formula	heat capacity (measured) [J/(mol K)]
Ir	26.2